{"formula": "GaAs (F-43m, sphalerite, at 1 MHz)", "source": "experimental", "static permittivity": 13.18}
{"formula": "Ba4SrTa4O15 (ceramic, microwave frequency)", "source": "experimental", "static permittivity": 32.9}
{"formula": "Na0.5K0.5NbO3 (poled, along poling axis)", "source": "experimental", "static permittivity": 306}
{"formula": "Ta2O5 (approximate value)", "source": "experimental", "static permittivity": 30}
{"formula": "YAlO3 (microwave)", "source": "experimental", "static permittivity": 16}
{"formula": "ZnSiP2 (in the basal plane, 300 K)", "source": "experimental", "static permittivity": 11.7}
{"formula": "Ba5SrNb4ZrO18 (ceramic, microwave frequency)", "source": "experimental", "static permittivity": 37.6}
{"formula": "SbSI (polycrystal, free (constant stress), polar axes aligned, along c, 273 K)", "source": "experimental", "static permittivity": 2200}
{"formula": "Te (along c, 300 K)", "source": "experimental", "static permittivity": 53}
{"formula": "CaTiO3 (ceramic, approximate)", "source": "experimental", "static permittivity": 170}
{"formula": "C60 (film, extrapolated to infinite wavelength, includes lattice vibrations)", "source": "experimental", "static permittivity": 4.08}
{"formula": "Si (undoped, at 60-90 GHz, 20-30 °C, 298 K)", "source": "experimental", "static permittivity": 11.75}
{"formula": "TiO2 (P42/mnm, rutile, substrate, microwave)", "source": "experimental", "static permittivity": 100}
{"formula": "BiNb0.6Sb0.4O4 (ceramic, microwave frequency)", "source": "experimental", "static permittivity": 40.7}
{"formula": "La(Zn0.5Ti0.5)O3 (ceramic, at microwave frequency)", "source": "experimental", "static permittivity": 34}
{"formula": "Y2BaCu0.75Zn0.25O5 (ceramic, at 10.8 GHz)", "source": "experimental", "static permittivity": 14}
{"formula": "ZnS (hexagonal 6mm, unclamped (constant stress), in the basal plane)", "source": "experimental", "static permittivity": 8.7}
{"formula": "Zn0.4Al2.4O4 (ceramic, spinel, microwave frequency)", "source": "experimental", "static permittivity": 8.2}
{"formula": "Pb0.5Ca0.5ZrO3 (ceramic, microwave frequency)", "source": "experimental", "static permittivity": 74}
{"formula": "ZrO2 (film, anodic film on polycrystalline Zr, approximate average over substrate grain orientations)", "source": "experimental", "static permittivity": 27}
{"formula": "AgCl (low frequency (e.g. 60 Hz or 1 kHz))", "source": "experimental", "static permittivity": 11.14}
{"formula": "Al2O3 (amorphous, film, approximate, RF magnetron sputtered)", "source": "experimental", "static permittivity": 9.96}
{"formula": "Al2O3 (R-3c, sapphire, at 0.5 THz, in the basal plane)", "source": "experimental", "static permittivity": 9.41}
{"formula": "Ba2NaNb5O15 (constant strain, along c)", "source": "experimental", "static permittivity": 32}
{"formula": "KCl (sylvite)", "source": "experimental", "static permittivity": 5}
{"formula": "TiO2 (P42/mnm, rutile, along c)", "source": "experimental", "static permittivity": 167}
{"formula": "LiB3O5 (Pna21, at 1 kHz, approximate, loss 0.1, along x, 298 K)", "source": "experimental", "static permittivity": 10}
{"formula": "Al2O3 (sapphire, 1 MHz to 8.5 GHz, along c, 298 K)", "source": "experimental", "static permittivity": 11.58}
{"formula": "Ba2NaNb5O15 (free (constant stress), along a, 833 K)", "source": "experimental", "static permittivity": 191}
{"formula": "ZnO (298 K)", "source": "experimental", "static permittivity": 8.49}
{"formula": "Li2SO4(H2O) (tensor component eps22, along b, 298 K)", "source": "experimental", "static permittivity": 10.3}
{"formula": "NaI (300 K)", "source": "experimental", "static permittivity": 7.304}